| formula | density [g/cm³], measured |
|---|---|
| CaSO4(H2O)2 (gypsum) | 2.3 |
| Fe (Im-3m, ferrite, X-ray density) | 7.875 |